Reported measurements

Measurements on InBr yield a unit cell of a = 4.47 Å, b = 12.37 Å, c = 4.74 Å. Measurements on Ba8Cd7.6Ge38.4 (clathrate type I, 298 K) yield a unit cell of a = 10.95 Å. Measurements on Li3BN2 (P42212, α) yield a unit cell of a = 4.64 Å, c = 5.26 Å. Measurements on Cd3(P3O9)2(H2O)14 (P-3) yield a unit cell of a = 12.23 Å, c = 5.45 Å. Measurements on Ba(Ba0.5Re0.5)O3 (tetragonal) yield a unit cell of a = 8.65 Å, c = 8.33 Å. By experiment, one obtains for LiTaO3 (R3c, rhombohedral) a unit cell of a = 5.16 Å, c = 13.76 Å. By experiment, one obtains for Fe3SnN (Pm-3m) a unit cell of a = 3.9 Å. Measurements on MgO (Fm-3m, rocksalt) yield a unit cell of a = 4.22 Å. By experiment, one obtains for Mo3Si (cubic) a unit cell of a = 4.89 Å. Measurements on HSO3F yield a unit cell of a = 4.87 Å, b = 6.74 Å, c = 9.36 Å. Measurements on Ga2SnTa5 (I4/mcm, W5Si3 type) yield a unit cell of a = 10.35 Å, c = 5.18 Å. Measurements on NaCuO2 (triclinic) yield a unit cell of a = 2.74 Å, b = 6.67 Å, c = 3.46 Å. By experiment, one obtains for OsP2 a unit cell of a = 5.1 Å, b = 5.9 Å, c = 2.92 Å. Measurements on Cs2MnF5(H2O) (298 K) yield a unit cell of b = 8.67 Å. By experiment, one obtains for AlCl3 a unit cell of b = 10.24 Å, c = 6.16 Å. By experiment, one obtains for Tl0.5Pb0.5Sr2Ca2Cu3O9 (P4/mmm) a unit cell of a = 3.82 Å, b = 3.82 Å, c = 15.29 Å. By experiment, one obtains for HfP2O7 (K6_1 type) a unit cell of a = 8.2 Å. By experiment, one obtains for Pu (Im-3m, ε, bcc A2, 783 K) a unit cell of a = 3.64 Å. Measurements on Au0.561Ag0.439 yield a unit cell of a = 4.07 Å. By experiment, one obtains for K2CdFe(NO2)6 (J2_1 or related) a unit cell of a = 10.17 Å. By experiment, one obtains for HgSb4S8 (livingstonite) a unit cell of b = 4 Å. By experiment, one obtains for KVO3 a unit cell of a = 5.18 Å, b = 10.79 Å, c = 5.68 Å. By experiment, one obtains for Ni2Si (C23 (PbCl2 type)) a unit cell of a = 7.03 Å, b = 4.99 Å, c = 3.72 Å. Measurements on TiCuH0.97 (powder, β hydride, tetragonal) yield a unit cell of a = 3.04 Å, c = 6.85 Å.